Measured properties

As measured, Li1.4Al0.4Ti1.6(PO4)3 (ceramic, NASICON-type, sol-gel synthesis, for Li) is found to have an activation energy of ionic conduction of 0.29 eV.
As measured, Ce0.8Y0.18Ca0.02O2 (ceramic, total conductivity, oxygen-deficient O2-delta, for O) is found to have an activation energy of ionic conduction of 1.06 eV.
As measured, Ce0.8Gd0.2O1.9 (ceramic, from Arrhenius fit of sigma*T, for O) is found to have an activation energy of ionic conduction of 0.78 eV.
As measured, TlBr (polycrystal, 448 to 568 K) is found to have an activation energy of ionic conduction of 0.8 eV.
RbBr (Fm-3m, NaCl structure, close to melting point) was studied experimentally, and its activation energy of ionic conduction equals 2.03 eV.
ThO2 (p(O2) = 1e-8 atm, over 4500 ppm impurities, for O) was studied experimentally, and its activation energy of ionic conduction equals 1.13 eV.
As measured, KSn2F5 (for F) is found to have an activation energy of ionic conduction of 0.55 eV.
As measured, CaF2 (migration enthalpy, attributed to free anion vacancy, for F) is found to have an activation energy of ionic conduction of 0.84 eV.
As measured, Li7PS6 (crystalline, synthesised in ethanol, for Li) is found to have an activation energy of ionic conduction of 0.43 eV.
As measured, CuSO4 (powder, pressed powder, 773 to 843 K) is found to have an activation energy of ionic conduction of 2.21 eV.
H2O (ice, bulk dc conduction, above -60 C, for H, along c) was studied experimentally, and its activation energy of ionic conduction equals 0.34 eV.
As measured, LiCl (polycrystal, for Li, 693 to 823 K) is found to have an activation energy of ionic conduction of 1.42 eV.
As measured, PbI2 (low-temperature term of two-term fit) is found to have an activation energy of ionic conduction of 0.3568 eV.
As measured, Zr0.85Ca0.15O1.85 (cubic fluorite, for O, 973 to 1998 K) is found to have an activation energy of ionic conduction of 1.26 eV.
As measured, Ag2SO4 (powder, β, pressed powder, 473 to 683 K) is found to have an activation energy of ionic conduction of 0.42 eV.
As measured, Ag2Se (polycrystal, α, ionic part of conductivity, from σT, for Ag, 403 to 573 K) is found to have an activation energy of ionic conduction of 0.1 eV.